Q: What formation enthalpy has been measured for S4N4 (298 K)?
A: 460 kJ/mol.

Task: give the experimental result for UO2SO4 (298.15 K).
Answer: formation enthalpy -1845.1 kJ/mol

Task: give the experimental result for CrO3 (orthorhombic).
Answer: formation enthalpy -584 kJ/mol

Task: give the experimental result for Co(NH3)5(N3)3 (azidopentaammine complex azide, 298 K).
Answer: formation enthalpy 210.9 kJ/mol

Q: What formation enthalpy has been measured for K2Cr2O7 (298.15 K)?
A: -2061.5 kJ/mol.

Task: give the experimental result for CrCl2.
Answer: formation enthalpy -402 kJ/mol

Task: give the experimental result for HfB2 (hexagonal).
Answer: formation enthalpy -336.2 kJ/mol

Q: What formation enthalpy has been measured for Hg2Cl2 (298 K)?
A: -265.11 kJ/mol.

Task: give the experimental result for P (red phosphorus, relative to white phosphorus, 298.15 K).
Answer: formation enthalpy -17.6 kJ/mol

Task: give the experimental result for B (amorphous, 298 K).
Answer: formation enthalpy 3.77 kJ/mol

Q: What formation enthalpy has been measured for Sb2O3 (298 K)?
A: -715 kJ/mol.

Task: give the experimental result for Mg2SiO4 (Pnma, forsterite, 298.15 K).
Answer: formation enthalpy -2173 kJ/mol